Values from experiment

[experimental] C (diamond, donor, off-center substitutional site, for N): defect level below the conduction band = 1.7 eV
[experimental] Si (single acceptor, for vacancy-Sb pair): defect level below the conduction band = 0.44 eV
[experimental] Si (for O): defect level below the conduction band = 0.07 eV
[experimental] InP (Fe-related electron trap, thermal emission activation energy, n-type, for Fe): defect level below the conduction band = 0.52 eV
[experimental] Si (acceptor, interstitial, for Ru): defect level below the conduction band = 0.14 eV
[experimental] Si (double acceptor, doubly charged level, for Cd): defect level below the conduction band = 0.45 eV
[experimental] SiC (P63mc, 4H, donor, V4+/V5+, approximate, for V): defect level below the conduction band = 1.6 eV
[experimental] Si (acceptor, -/0, for Mn): defect level below the conduction band = 0.11 eV